Measured properties

In the laboratory, LaRhSn (P-62m, polycrystal, ZrNiAl type) shows a superconducting temperature of 2 K.
In the laboratory, YBa2Cu3O7 (film, (103) film on SrTiO3(110), grown at 700 C) shows a superconducting temperature of 88 K.
In the laboratory, Hg0.9Re0.1Ba2Ca2Cu3O8 (film, 1223) shows a superconducting temperature of 129 K.
According to lab measurements, B4Rh3.4Ru0.6 (B4LuRu4 type) has a superconducting temperature of 8.38 K.
According to lab measurements, NbN (fcc) has a superconducting temperature of 15.2 K.
According to lab measurements, Tl0.5Pb0.5Sr2CaCu2O7 (P4/mmm, highest Tc) has a superconducting temperature of 85 K.
In the laboratory, Re3B shows a superconducting temperature of 4.8 K.
According to lab measurements, YOs3B2 (YOs3B2 type, orthorhombic) has a superconducting temperature of 5.5 K.